According to lab measurements, Fe3O4 (theoretical density) has a density of 5.2 g/cm³.
In the laboratory, RuS2 (Pa-3, laurite, from X-ray cell) shows a density of 6.2 g/cm³.
In the laboratory, Ba3Mg2Fe24O41 (Z-type hexagonal ferrite) shows a density of 5.2 g/cm³.
In the laboratory, BaAl2Si2O8 (P21/c, paracelsian) shows a density of 3.3 g/cm³.
In the laboratory, Be3Al2Si6O18 (beryl (emerald), specific gravity, natural gem) shows a density of 2.7 g/cm³.
In the laboratory, K2FeCl4(H2O)2 (monoclinic, artificial salt, specific gravity) shows a density of 2.2 g/cm³.
In the laboratory, KClO4 (rhombic, 283 K) shows a density of 2.5 g/cm³.
According to lab measurements, Ca2Si (Pnma, PbCl2 type) has a density of 2.2 g/cm³.
In the laboratory, Zn3(PO4)2(H2O)4 shows a density of 3 g/cm³.
According to lab measurements, PbTe (Fm-3m, halite type, X-ray density) has a density of 8.3 g/cm³.
According to lab measurements, Ce (Im-3m, δ, bcc, 1041 K) has a density of 6.7 g/cm³.
According to lab measurements, Sn (298 K) has a density of 7.3 g/cm³.
In the laboratory, BeMg3Al8O16 (taaffeite, specific gravity, approximate) shows a density of 3.6 g/cm³.
According to lab measurements, InCl2 (orthorhombic) has a density of 3.6 g/cm³.
According to lab measurements, Al2O3 (ceramic, Lucalox, 99.8% Al2O3, <0.2% voids) has a density of 4 g/cm³.
According to lab measurements, Cr (specific gravity of solid metal) has a density of 7.2 g/cm³.
According to lab measurements, K2Ca2Mg(SO4)4(H2O)2 (polyhalite) has a density of 2.8 g/cm³.
According to lab measurements, MgMn4(Fe0.5Al0.5)4Zn4(PO4)8(OH)4(H2O)20 (ferraioloite, calculated from X-ray cell, 298 K) has a density of 2.6 g/cm³.
In the laboratory, NaAlSi3O8 (albite, specific gravity of natural mineral) shows a density of 2.6 g/cm³.
In the laboratory, TeO2 (amorphous) shows a density of 5.6 g/cm³.
In the laboratory, PbO (β, orthorhombic (massicot)) shows a density of 9.6 g/cm³.
According to lab measurements, Nb (160 K) has a density of 8.6 g/cm³.
In the laboratory, SiC (R3m, 15R, 298 K) shows a density of 3.2 g/cm³.
According to lab measurements, NaCl (halite, initial density of shock-wave samples) has a density of 2.2 g/cm³.
In the laboratory, MnB2 shows a density of 5.4 g/cm³.
According to lab measurements, GaN (P63mc, wurtzite, 300 K) has a density of 6.1 g/cm³.
According to lab measurements, PrSi2 (orthorhombic) has a density of 5.4 g/cm³.
In the laboratory, Y2O2S (Tb-doped) shows a density of 4.9 g/cm³.
In the laboratory, ErH3 (hexagonal) shows a density of 7.6 g/cm³.
According to lab measurements, (NH4)Ga2Mn(PO4)3(H2O)2 (monoclinic, calculated from X-ray cell) has a density of 3 g/cm³.
In the laboratory, FeCO3 (siderite) shows a density of 3.9 g/cm³.
In the laboratory, SiO2 (crystalline silica) shows a density of 2.7 g/cm³.